Measured properties

composition, source, linear thermal expansion coefficient [10⁻⁶/K]
VB2 (hexagonal), lab-measured, 6.7
"ZrO2 (ceramic, high temperature, printed as at 1260 K)", lab-measured, 9.8
"Ca2Th(Si8O20) (tetragonal, along c, 1173 K)", lab-measured, 5.8
Si (substrate), lab-measured, 2.6
"ZrSiO4 (I41/amd, zircon, 298 to 1673 K)", lab-measured, 4.1
"Be (along c, 473 K)", lab-measured, 12.2
"Mg2Al4Si5O18 (P6/mcc, polycrystal, hexagonal cordierite, average linear, crystallized from glass, 295 to 1073 K)", lab-measured, 1.17
"Se (amorphous, 150 K)", lab-measured, 38
"Pu (Fm-3m, δ, fcc, 590 to 726 K)", lab-measured, -10
"SiC (probably with about 2 wt% BeO additive, 298 K)", lab-measured, 3.7
"KNbO3 (along c, 273 to 383 K)", lab-measured, 0.501
"Cr2GeC (211 MAX phase, along c)", lab-measured, 17.2
NbB2 (300 to 1300 K), lab-measured, 8
"Al2O3 (sapphire, in the basal plane, 298 to 373 K)", lab-measured, 5.3
"Cu0.55Ni0.45 (nominal 55Cu-45Ni alloy, 293 to 373 K)", lab-measured, 14.9
HfC (cubic), lab-measured, 6.3